Reported measurements

LiF (Fm-3m, sodium chloride structure) | measured | Schottky defect formation energy 225 kJ/mol